ZnMn2O4 possesses a forbidden gap of 1.7 eV. What is the forbidden gap of Ni2MnGa? It has none, as it is a metal.